composition & method & bond length [Å] \\
\hline
NaNO2 (Imm2, III, refinement without rotational motion, for N-O, 423 K) & experiment & 1.242 \\
CuClLaNb2O7 (Pbam, orthorhombic 2a x 2b x c superstructure, shortest of four Cu-Cl distances, for Cu-Cl) & experiment & 2.386 \\
S3N2Cl2 (P21, S1-N2 bond in ring cation, for S-N) & experiment & 1.543 \\
FeOCl (FeOCl type, shorter of two Fe-O distances, for Fe-O) & experiment & 1.96 \\
K3Ti(O2)2F3 (Cmc21, within peroxo group, for O-O) & experiment & 1.49 \\
Be(OH)2 (tetrahedral metal coordination, for Be-O) & experiment & 1.632 \\
UIn3 (Pm-3m, AuCu3 type, for U-In) & experiment & 3.258 \\
AlN (F-43m, powder, zincblende (B3), for Al-N) & experiment & 1.89 \\
InN (wurtzite, for In-N) & experiment & 2.13 \\
FeCuCr4S8 (F-43m, powder, spinel, tetrahedral site, ordered cations, for Fe-S) & experiment & 2.349 \\
Ce5Rh3 (Pu5Rh3 type, minimum Ce-Ce spacing, for Ce-Ce) & experiment & 3.47 \\
Cu5TlSe3 (P42/mnm, Cu-deficient, shorter of two Tl-Se distances, for Tl-Se) & experiment & 3.36 \\
ZrSiO4 (I41/amd, zircon, four shorter of eight Zr-O bonds, for Zr-O) & experiment & 2.15 \\
Sr (Im-3m, γ, bcc, for Sr-Sr, 887 K) & experiment & 4.19 \\
AgO (P21/c, powder, Ag(III) site, for Ag-O, 9 K) & experiment & 2.008 \\
BaGeO3 (bridging oxygen in chain, for Ge-O) & experiment & 1.87 \\
Cr2F5 (C2/c, monoclinic, Cr3+ octahedra, nearly regular, for Cr-F) & experiment & 1.89 \\
Cu(NH3)4SO4(H2O) (for Cu-N) & experiment & 2.031 \\
ThMn12 (I4/mmm, ThMn12 type, for Mn-Mn) & experiment & 2.42 \\
Co (Fm-3m, polycrystal, fcc, foil, fitted with fcc model, for Co-Co) & experiment & 2.499 \\
NiCl2 (mean M-X distance, for Ni-Cl) & experiment & 2.426 \\
Nd2(SO4)3(H2O)8 (to O(6), one of eight Nd-O, for Nd-O) & experiment & 2.382 \\
Na1.7Ti6O11 (P42/mnm, shortest, Na-O(2), for Na-O) & experiment & 2.506 \\
Be13Sb (Fm-3c, NaZn13 type, for Be-Be) & experiment & 2.13 \\